{"formula": "S (enthalpy of atomisation at 298 K, from standard state, 298 K)", "source": "experimental", "cohesive energy [kJ/mol]": 277}